{"formula": "AlNbTa0.5TiZr0.5 (B2)", "source": "experimental", "density [g/cm³]": 6.9}
{"formula": "Cu2.93Ba6Sn4.4S16 (cubic, calculated from crystal structure)", "source": "experimental", "density [g/cm³]": 4.427}
{"formula": "SrSiO3 (monoclinic)", "source": "experimental", "density [g/cm³]": 3.65}
{"formula": "BaCu2Fe16O27 (W-type hexagonal ferrite)", "source": "experimental", "density [g/cm³]": 5.36}
{"formula": "NaBH4", "source": "experimental", "density [g/cm³]": 1}
{"formula": "SiO2 (cristobalite (tetragonal))", "source": "experimental", "density [g/cm³]": 2.3}
{"formula": "CaCO3 (R-3c, calcite, given as specific gravity)", "source": "experimental", "density [g/cm³]": 2.7}
{"formula": "Ga2Te5 (tetragonal)", "source": "experimental", "density [g/cm³]": 5.85}
{"formula": "KAlSi3O8 (orthoclase, natural moonstone)", "source": "experimental", "density [g/cm³]": 2.57}
{"formula": "Au2O3 (Fdd2)", "source": "experimental", "density [g/cm³]": 11.33}
{"formula": "KMo5O15(OH)(H2O)2 (P63/m, X-ray density)", "source": "experimental", "density [g/cm³]": 3.75}
{"formula": "SiO2 (amorphous, pure silica glass fibre)", "source": "experimental", "density [g/cm³]": 2.2}
{"formula": "Mg2GeO4 (Fd-3m, spinel, 298 K)", "source": "experimental", "density [g/cm³]": 4.389}
{"formula": "C60 (3D-polymerized fullerite, superhard, quenched after synthesis at 12.5 GPa and 1000 K)", "source": "experimental", "density [g/cm³]": 3.1}
{"formula": "ThSiO4 (P21/c, huttonite)", "source": "experimental", "density [g/cm³]": 7.18}
{"formula": "Ca4Mg(B4O6(OH)6)(CO3)2 (C2/m, borcarite, measured specific gravity)", "source": "experimental", "density [g/cm³]": 2.77}
{"formula": "S", "source": "experimental", "density [g/cm³]": 2.085}
{"formula": "Mg3Si4O10(OH)2 (talc, average for the mineral)", "source": "experimental", "density [g/cm³]": 2.75}
{"formula": "Cr (Cr3Si type)", "source": "experimental", "density [g/cm³]": 7.152}
{"formula": "Ba(B(OH)4)2(H2O) (P21/c, powder, X-ray density)", "source": "experimental", "density [g/cm³]": 2.78}
{"formula": "Ce2Al0.5Si2.5O3.5N3.5 (tetragonal, calculated X-ray density)", "source": "experimental", "density [g/cm³]": 5.06}
{"formula": "(Na2O)6(P2O5)(V2O5)5(MoO3)13(H2O)43 (printed as specific gravity)", "source": "experimental", "density [g/cm³]": 2.0413}
{"formula": "(NH4)2Zn2Ga(PO4)3 (calculated from X-ray cell)", "source": "experimental", "density [g/cm³]": 2.843}
{"formula": "Be3Al2Si6O18 (P6/mcc, beryl (emerald), Cr-doped, hydrothermal synthetic (Guilin), contains channel water and Cl)", "source": "experimental", "density [g/cm³]": 2.7}